Reported measurements

As measured, SrF2 (Fm-3m, powder, fluorite, 303 K) is found to have a linear thermal expansion coefficient of 16.28 10⁻⁶/K. U (P42/mnm, β, within 667-775 C stability range, along c) was studied experimentally, and its linear thermal expansion coefficient equals 10.4 10⁻⁶/K. As measured, Al2O3 (R-3c, α, mean to high temperature, along c) is found to have a linear thermal expansion coefficient of 9.1 10⁻⁶/K. As measured, Al2SiO5 (kyanite, along c, 298 to 1073 K) is found to have a linear thermal expansion coefficient of 10.9 10⁻⁶/K. As measured, HfO2 (monoclinic, 99.1% purity, 0.8% ZrO2, along a, 673 to 873 K) is found to have a linear thermal expansion coefficient of 7.6 10⁻⁶/K. CaCO3 (aragonite, along principal axis 3 of 3) was studied experimentally, and its linear thermal expansion coefficient equals 33 10⁻⁶/K. As measured, SiO2 (γ-tridymite (low-temperature, orthorhombic), 273 to 373 K) is found to have a linear thermal expansion coefficient of 21 10⁻⁶/K. BaGa4Se7 (monoclinic, along b) was studied experimentally, and its linear thermal expansion coefficient equals 10.76 10⁻⁶/K. As measured, AlSb (200 K) is found to have a linear thermal expansion coefficient of 3.36 10⁻⁶/K. Se (hexagonal, along a) was studied experimentally, and its linear thermal expansion coefficient equals 69 10⁻⁶/K. HfO2 (523 to 1573 K) was studied experimentally, and its linear thermal expansion coefficient equals 5.8 10⁻⁶/K. As measured, Cr2N (approximate, 294 to 477 K) is found to have a linear thermal expansion coefficient of 5.9 10⁻⁶/K. As measured, NbB2 (mean coefficient) is found to have a linear thermal expansion coefficient of 8.2 10⁻⁶/K. As measured, NaF (Fm-3m, NaCl structure, 300 K) is found to have a linear thermal expansion coefficient of 32.5 10⁻⁶/K. Li2B4O7 (in the basal plane) was studied experimentally, and its linear thermal expansion coefficient equals 11.1 10⁻⁶/K. Fe3Al (DO3, listed for Cr-containing Fe3Al (about 5% Cr, minor Mo, Nb, Zr, B)) was studied experimentally, and its linear thermal expansion coefficient equals 11.5 10⁻⁶/K. Ge (190 K) was studied experimentally, and its linear thermal expansion coefficient equals 4.7 10⁻⁶/K. Hf (polycrystal, hcp, random orientation; commercially pure, 0.2-3% Zr, 293 to 1273 K) was studied experimentally, and its linear thermal expansion coefficient equals 6.1 10⁻⁶/K. Al6Si2O13 (mullite, 298 to 773 K) was studied experimentally, and its linear thermal expansion coefficient equals 4.63 10⁻⁶/K. Ag0.81In0.14Cd0.05 (15 mass% In, 5 mass% Cd, 773 K) was studied experimentally, and its linear thermal expansion coefficient equals 22.5 10⁻⁶/K. As measured, Al2O3 (along c) is found to have a linear thermal expansion coefficient of 7.2 10⁻⁶/K. As measured, Ba3Gd3Co2Fe2Cu2O18 (double perovskite, oxygen-deficient (O6-delta), high-temperature range, may include chemical expansion, 873 to 1173 K) is found to have a linear thermal expansion coefficient of 15.7 10⁻⁶/K. SrAl12O19 (303 to 1273 K) was studied experimentally, and its linear thermal expansion coefficient equals 7.52 10⁻⁶/K. Yb2W3O12 (orthorhombic, along b, 323 to 973 K) was studied experimentally, and its linear thermal expansion coefficient equals -4.92 10⁻⁶/K. As measured, Al2O3 (sapphire) is found to have a linear thermal expansion coefficient of 5 10⁻⁶/K. As measured, ThO2 (cubic, 300 to 873 K) is found to have a linear thermal expansion coefficient of 7.7 10⁻⁶/K. As measured, Na (298 K) is found to have a linear thermal expansion coefficient of 70.8 10⁻⁶/K. Ag (annealed, >99.9% purity, 100 K) was studied experimentally, and its linear thermal expansion coefficient equals 15 10⁻⁶/K. Tb (P63/mmc, polycrystal, α, close-packed hexagonal, 297 K) was studied experimentally, and its linear thermal expansion coefficient equals 10.3 10⁻⁶/K. Sn (I41/amd, β (white tin), in the basal plane, 73 K) was studied experimentally, and its linear thermal expansion coefficient equals 9.4 10⁻⁶/K. ZrC (273 to 1273 K) was studied experimentally, and its linear thermal expansion coefficient equals 6.66 10⁻⁶/K. Si3N4 (ceramic, β, mean up to this temperature) was studied experimentally, and its linear thermal expansion coefficient equals 3.1 10⁻⁶/K.